Reported measurements

Q: What melting point has been measured for SrUO4 (approximate)?
A: 1800 °C.

Q: What melting point has been measured for K2VF5 (incongruent)?
A: 795 °C.

Task: give the experimental result for K2HfF6 (incongruent).
Answer: melting point 593 °C

Task: give the experimental result for ThSi2 (I41/amd, ThSi2 type).
Answer: melting point 1850 °C

Task: give the experimental result for HfC (Fm-3m, NaCl type).
Answer: melting point 3900 °C

Q: What melting point has been measured for SbH3?
A: -92 °C.

Task: give the experimental result for Hg2Br2 (vapour pressure above 1 atm).
Answer: melting point 407 °C

Task: give the experimental result for La2SnS5 (orthorhombic, incongruent).
Answer: melting point 1085 °C

Q: What melting point has been measured for Te (A8)?
A: 449.5 °C.

Q: What melting point has been measured for LiOH (SnO type)?
A: 473 °C.

Q: What melting point has been measured for LiCl?
A: 596 °C.

Q: What melting point has been measured for CoGa2O4 (spinel, congruent)?
A: 1825 °C.

Q: What melting point has been measured for In?
A: 156 °C.

Q: What melting point has been measured for HfO2 (Fm-3m, cubic fluorite)?
A: 2900 °C.

Task: give the experimental result for Co (β (fcc)).
Answer: melting point 1495 °C

Task: give the experimental result for Fe1.2Te (beta, PbO type, incongruent, peritectic).
Answer: melting point 845 °C